composition	formation enthalpy (measured) [kcal/mol]
YbCl2 (298 K)	-184
SrH2 (298.15 K)	-43
CdI2(NH3)6 (298 K)	-173
Se2O5 (298 K)	-98